According to lab measurements, Pr (4s, for Pr) has a core-level binding energy of 304.5 eV.
According to lab measurements, YPt2Al3 (Cmmm, Pt 4f7/2, for Pt) has a core-level binding energy of 70.6 eV.